Reported measurements

TbB66 (polycrystal, 100 g load) was studied experimentally, and its Knoop hardness equals 2340 kgf/mm². Al2SiO4F2 (topaz, approximate value) was studied experimentally, and its Knoop hardness equals 1350 kgf/mm². SiC (ceramic, commercial armour ceramic, density 3.15 g/cm3) was studied experimentally, and its Knoop hardness equals 2800 kgf/mm². Ir (film, electrodeposited from fused cyanide at 600 C, 100 g load) was studied experimentally, and its Knoop hardness equals 727 kgf/mm². SiC (ceramic, pressureless-sintered) was studied experimentally, and its Knoop hardness equals 2800 kgf/mm². As measured, C (diamond, manufactured, semiconducting) is found to have a Knoop hardness of 7000 kgf/mm². Al2O3 (corundum, 100 g load) was studied experimentally, and its Knoop hardness equals 2025 kgf/mm². As measured, LiF (Fm-3m, rocksalt) is found to have a Knoop hardness of 110 kgf/mm². As measured, Al2O3 (R-3c, corundum, 100 g load, typical value) is found to have a Knoop hardness of 2100 kgf/mm². As measured, CaF2 (cubic, 100 g load) is found to have a Knoop hardness of 200 kgf/mm². As measured, CdSe is found to have a Knoop hardness of 44.9 kgf/mm². As measured, Al2O3 (100 g load, white fused alumina, 99.53% Al2O3) is found to have a Knoop hardness of 1965 kgf/mm². As measured, SiC (ceramic, sintered, 2 kg load) is found to have a Knoop hardness of 2105 kgf/mm². SiB6 (load 0.1 kgf) was studied experimentally, and its Knoop hardness equals 2300 kgf/mm². As measured, MgAl2O4 (ceramic) is found to have a Knoop hardness of 1300 kgf/mm². SiC (100 g load, gray silicon carbide, check measurement, random crystal orientation, 298 K) was studied experimentally, and its Knoop hardness equals 2550 kgf/mm².